Laboratory data

As measured, Si (n-type, doping below 1e17 cm-3, with CrSi2) is found to have a Schottky barrier for electrons of 0.57 eV.
As measured, SiC (P63mc, 6H, approximate; n-type, final value after repeated surface etching, with Au) is found to have a Schottky barrier for electrons of 2 eV.